Measured properties

Task: give the experimental result for TiN (film, cubic).
Answer: Vickers hardness 2000 kgf/mm²

Q: What Vickers hardness has been measured for CdSiAs2 (chalcopyrite, microhardness, load 0.2-0.5 N)?
A: 600 kgf/mm².

Q: What Vickers hardness has been measured for UO2 (Fm-3m, fluorite type)?
A: 600 kgf/mm².

Task: give the experimental result for FeZn13 (monoclinic, HV0.05, top of layer in hot-dip galvanized coating).
Answer: Vickers hardness 192 kgf/mm²